Researchers measured Cr1.5Fe0.2 (Pm-3m, at 580 nm, ferchromide) and found that its reflectance is 60.4 %.